Q: What band gap has been measured for Mg2Ge (polycrystal, thermal gap, extrapolated to 0 K, 0 K)?
A: 0.6 eV.

Task: give the experimental result for In0.91Al0.09N (P63mc, film, 2.4e+18 carriers per cm³, wurtzite, zero-density gap, corrected for Burstein-Moss shift and band-gap renormalization, spectroscopic ellipsometry, 298 K).
Answer: band gap 0.9 eV

Task: give the experimental result for Si (extrapolated to 0 K from electrical data, Hall and conductivity, 0 K).
Answer: band gap 1.2 eV

Q: What band gap has been measured for GaN (film, cubic, cubic parts of grains, parabolic DOS fit, resolution 0.2 eV, EELS)?
A: 3.1 eV.

Q: What band gap has been measured for Pb2P2Se6 (P21/c, monoclinic, indirect)?
A: 1.9 eV.

Q: What band gap has been measured for BN (F-43m, zincblende, described as direct)?
A: 6.4 eV.

Task: give the experimental result for C (Fd-3m, diamond).
Answer: band gap 5.2 eV

Task: give the experimental result for ZnTe (298 K).
Answer: band gap 2.4 eV

Q: What band gap has been measured for LiBr (Fm-3m, NaCl structure)?
A: 7.6 eV.

Task: give the experimental result for In0.94Ga0.06As0.82Sb0.18 (film, emission peak, undoped n-type layer lattice-matched to GaSb, electroluminescence, 77 K).
Answer: band gap 0.3 eV

Q: What band gap has been measured for SiC (4H, indirect)?
A: 3.3 eV.

Task: give the experimental result for InP (F-43m, zincblende, direct, low temperature, optical spectra).
Answer: band gap 1.4 eV

Task: give the experimental result for Y2O3 (phosphor host, Eu activated).
Answer: band gap 5.6 eV

Q: What band gap has been measured for Cs2ZnSn3S8 (β, cubic)?
A: 2.5 eV.

Task: give the experimental result for Te (α, 300 K).
Answer: band gap 0.3 eV

Q: What band gap has been measured for Cs2Te?
A: 3.0 eV.

Q: What band gap has been measured for Sn (α, 300 K)?
A: 0.0 eV.

Task: give the experimental result for Si (pure).
Answer: band gap 1.1 eV

Task: give the experimental result for PbTe (Fm-3m, NaCl type).
Answer: band gap 0.3 eV

Q: What band gap has been measured for SnS2?
A: 2.3 eV.

Q: What band gap has been measured for CdS (0 K)?
A: 2.6 eV.

Q: What band gap has been measured for Si (indirect, optical absorption, 77 K)?
A: 1.2 eV.

Q: What band gap has been measured for SiC (33R, indirect, exciton energy gap (exciton binding energy not added), 4 K)?
A: 3.0 eV.

Q: What band gap has been measured for NiO?
A: 3.7 eV.